Laboratory data

composition	unit cell (lab-measured)
Yb0.25Au0.53In0.22 (Im-3m, alpha-Fe type)	a = 3.428 Å